[experimental] KGd(WO4)2 (C2/c, along g (optical indicatrix axis)): linear thermal expansion coefficient = 17 10⁻⁶/K